Table 3. Bandgap of some solids
Material	E_g (eV)
YZn	0
yttrium(III) oxide	5.6